{"formula": "CaS (298 K)", "source": "experimental", "formation enthalpy [kcal/mol]": -114.5}
{"formula": "LiBeF3 (298 K)", "source": "experimental", "formation enthalpy [kcal/mol]": -394.8}
{"formula": "NH4F (wurtzite type, 298 K)", "source": "experimental", "formation enthalpy [kcal/mol]": -110.9}
{"formula": "CrO2 (298 K)", "source": "experimental", "formation enthalpy [kcal/mol]": -139.4}
{"formula": "Bi2Te3 (298 K)", "source": "experimental", "formation enthalpy [kcal/mol]": -18.75}
{"formula": "SiO2 (α-quartz)", "source": "experimental", "formation enthalpy [kcal/mol]": -217}
{"formula": "CdCO3 (amorphous)", "source": "experimental", "formation enthalpy [kcal/mol]": -177.5}
{"formula": "U5Ge3 (298 K)", "source": "experimental", "formation enthalpy [kcal/mol]": -56.2}
{"formula": "ScCl3 (R-3, BiI3 type, 298 K)", "source": "experimental", "formation enthalpy [kcal/mol]": -215}
{"formula": "Li2O (298 K)", "source": "experimental", "formation enthalpy [kcal/mol]": -142.3}
{"formula": "NbCl2.33 (298 K)", "source": "experimental", "formation enthalpy [kcal/mol]": -113.5}
{"formula": "NaOH (II, 298 K)", "source": "experimental", "formation enthalpy [kcal/mol]": -101.99}